formula & method & Curie-Weiss temperature [K] \\
\hline
UO2 (Fm-3m, CaF2 type) & experiment & -200 \\
Ce2Tl (fit above about 73 K) & experiment & -33 \\
HoH2 (polycrystal) & experiment & -5 \\
SmAg2In (Fm-3m, L2_1 (Heusler)) & experiment & -23 \\
NdMnO3 (Curie-Weiss fit 300-750 K) & experiment & 45 \\
FeS (troilite, Fe1-xS, x near 0) & experiment & -1160 \\
CeAu2Si2 & experiment & -18 \\
Cu0.886Mn0.114 (10 wt% Mn, 293 to 473 K) & experiment & 77 \\
KCr3(SO4)2(OH)6 (jarosite) & experiment & -54 \\
DyRu4P12 (Im-3, filled skutterudite) & experiment & -0.1 \\
CaFeSi2O6 (hedenbergite, monoclinic pyroxene) & experiment & 35 \\
TmRu2Ge2 & experiment & -6 \\
LiZn0.5Mn1.5O4 (Fd-3m, spinel) & experiment & 35 \\
GdCo2Si2 (I4/mmm) & experiment & -55 \\
FeS (layered hexagonal) & experiment & -857 \\
HoAu2In (Fm-3m, L2_1 (Heusler)) & experiment & -5 \\
Au2Mn0.95Cr0.05 (polycrystal) & experiment & 380 \\
HoB4 (P4/mbm, along c) & experiment & -9.8 \\
CaLaBaCu2.88Fe0.12O7 (Curie-Weiss fit 80-300 K with constant term) & experiment & -9.11 \\
La0.8Sr1.2CoO4 (powder, K2NiF4 type, Curie-Weiss fit above 600 K) & experiment & -250 \\
GdOs4P12 (Im-3, filled skutterudite) & experiment & 2.9 \\
CoCl2(H2O)6 & experiment & -2 \\
UAl4 (Curie-Weiss fit above about 100 K) & experiment & -450 \\
BaFe4Sb12 (Im-3, filled skutterudite) & experiment & -36 \\
Mn3Zn0.8Co0.2N (Pm-3m, polycrystal, antiperovskite) & experiment & 200 \\
K2FeF5 (approximate value) & experiment & -125 \\
DyCo4B4 & experiment & -3 \\
PrH2.57 (polycrystal) & experiment & -75 \\
Np3Se5 & experiment & -28 \\
Nd & experiment & 4.3 \\
Ti2FeRu3Rh2B2 (P4/mbm, fit above 300 K) & experiment & 230 \\
GdB6 & experiment & -66.5 \\